Values from experiment

[measured] Na2Al12O19 (at 589 nm, in the basal plane): refractive index = 1.686
[measured] Si (at 1550 nm, 100 K): refractive index = 3.4467
[measured] Ca2SiO4 (at 589 nm, β, least principal value): refractive index = 1.717
[measured] LiNbO3 (at 577 nm, doped 0.34 at% Nd, 2.56 mol% MgO, along c): refractive index = 2.2103
[measured] CaMg(SiO3)2 (C2/c, at 589 nm, diopside, middle principal value, 298 K): refractive index = 1.671
[measured] Co(ClO3)2(H2O)6 (at 589 nm): refractive index = 1.55
[measured] Ca(B(OH)4)2(H2O)2 (at 589 nm, hexahydroborite, least principal value): refractive index = 1.498
[measured] Al (at 589.29 nm): refractive index = 1.2066
[measured] MnSO4(H2O)4 (at 589 nm, least principal value): refractive index = 1.509
[measured] (NH4)2B10O16(H2O)5 (at 589 nm, larderellite, greatest principal value): refractive index = 1.561
[measured] KAlSiO4 (at 589 nm, kaliophilite, hexagonal, along c): refractive index = 1.527
[measured] SrI2 (at 435 nm, Eu-doped scintillator, at emission maximum): refractive index = 2.05
[measured] TiO2 (P42/mnm, at 589 nm, rutile, synthetic, in the basal plane): refractive index = 2.616
[measured] LiAlOHPO4 (at 589 nm, greatest principal value): refractive index = 1.648
[measured] LiNbO3 (trigonal, 298 K): refractive index = 2.3
[measured] Al2O3 (at 694.3 nm, ruby, Cr-doped, 1.58e19 cm-3, in the basal plane): refractive index = 1.763
[measured] HgS (at 589 nm, in the basal plane): refractive index = 2.822
[measured] CaF2 (Fm-3m, at 589 nm, fluorite, red, uranium-doped): refractive index = 1.44
[measured] CuCl (F-43m, at 535 nm, zincblende, 298 K): refractive index = 1.996
[measured] H6CaFe(MoO4)4(PO4)(H2O)6 (at 589 nm, melkovite, approximate mean index): refractive index = 1.838
[measured] Na2K4(SO4)3 (at 589 nm, aphthitalite, in the basal plane): refractive index = 1.491
[measured] TeO2 (at 589 nm, in the basal plane): refractive index = 2.274
[measured] LiF (at 580 nm): refractive index = 1.3923
[measured] Ce2(MoO4)3 (at 589 nm, middle principal value): refractive index = 2.0403